Experimental results

| formula | heat capacity [J/(mol K)], measured |
|---|---|
| Rb2U4O13 (extrapolated from fit to higher-temperature enthalpy increments, 298.15 K) | 420 |
| SiO2 (α-quartz, 298 K) | 44.602 |
| NaBH4 (cubic, 298 K) | 86.9 |
| S (S8, 298 K) | 22.8 |